{"formula": "SiO2 (amorphous, film, stoichiometric photo-CVD film)", "source": "experimental", "refractive index": 1.46}
{"formula": "Pd (at 633 nm)", "source": "experimental", "refractive index": 1.7704}
{"formula": "Ag3SbS3 (at 670.8 nm, pyrargyrite, along c, 298 K)", "source": "experimental", "refractive index": 2.881}
{"formula": "ZnO (P63mc, at 4000 nm, wurtzite, in the basal plane)", "source": "experimental", "refractive index": 1.8891}
{"formula": "KH2PO4 (I-42d, tetragonal, along c)", "source": "experimental", "refractive index": 1.4599}
{"formula": "TiO2 (I41/amd, at 589.3 nm, anatase)", "source": "experimental", "refractive index": 2.5612}
{"formula": "Ba2(AlO2)4(SiO2)6(H2O)8 (at 589 nm, edingtonite, greatest principal value)", "source": "experimental", "refractive index": 1.557}
{"formula": "Al2Si2O5(OH)4 (powder, kaolin, mean index)", "source": "experimental", "refractive index": 1.56}
{"formula": "CaF2 (Fm-3m, at 266 nm, fluorite, 300 K)", "source": "experimental", "refractive index": 1.4621}
{"formula": "Lu3Al5O12 (Ia-3d, at 589 nm, garnet)", "source": "experimental", "refractive index": 1.842}
{"formula": "CaB2O4(H2O)6 (at 589 nm, greatest principal value)", "source": "experimental", "refractive index": 1.515}
{"formula": "KH2PO4 (at 630 nm, in the basal plane, 298 K)", "source": "experimental", "refractive index": 1.51}
{"formula": "Ho2O3 (at 589 nm, B)", "source": "experimental", "refractive index": 2.03}
{"formula": "CaMgSiO4 (Pnma, at 589 nm, monticellite, least principal value)", "source": "experimental", "refractive index": 1.641}
{"formula": "C (diamond, yellow light)", "source": "experimental", "refractive index": 2.4172}
{"formula": "PuO2 (at 589 nm, cubic)", "source": "experimental", "refractive index": 2.4}
{"formula": "K2UO2(SO4)2(H2O)2 (at 589 nm, greatest principal value)", "source": "experimental", "refractive index": 1.569}
{"formula": "GaSb (mean over infrared transmission region)", "source": "experimental", "refractive index": 3.8}
{"formula": "Mg6Fe2(CO3)(OH)16(H2O)4 (P63/mmc, at 589 nm, sjögrenite, along c)", "source": "experimental", "refractive index": 1.559}
{"formula": "Mn0.4Fe1.6SiO4 (Pnma, at 589 nm, olivine, middle principal value)", "source": "experimental", "refractive index": 1.86}
{"formula": "Sb2O4 (at 589 nm, 298 K)", "source": "experimental", "refractive index": 2}
{"formula": "ZrSiO4 (at 589 nm, zircon, natural gem, golden-brown, Burma, least principal value)", "source": "experimental", "refractive index": 1.933}
{"formula": "K2(UO2)2(VO4)2(H2O)3 (at 589 nm, carnotite, anisotropic crystal)", "source": "experimental", "refractive index": 1.93}
{"formula": "Mg3(BO3)2 (Pnnm, at 589 nm, kotoite, orthorhombic, least principal value)", "source": "experimental", "refractive index": 1.6527}
{"formula": "NaAlSi3O8 (at 589 nm, albite, natural, 98 mol% albite, greatest principal value)", "source": "experimental", "refractive index": 1.539}
{"formula": "Fe0.55Cu0.45SO4(H2O)5 (P-1, at 589 nm, siderotil, middle principal value)", "source": "experimental", "refractive index": 1.525}
{"formula": "CoGa2O4 (Fd-3m, at 600 nm, spinel)", "source": "experimental", "refractive index": 1.999}
{"formula": "UO3(H2O)2 (at 589 nm, schoepite, middle principal value)", "source": "experimental", "refractive index": 1.714}
{"formula": "SiO2 (amorphous, at 486.1 nm, vitreous silica, fused rock crystal)", "source": "experimental", "refractive index": 1.4632}
{"formula": "Ge (at wavelength near the band-gap wavelength, 298 K)", "source": "experimental", "refractive index": 4}
{"formula": "Rb0.52K0.48AlSi3O8 (at 589 nm, feldspar, mean index)", "source": "experimental", "refractive index": 1.524}
{"formula": "MgF2 (at 200 nm, least principal value)", "source": "experimental", "refractive index": 1.42}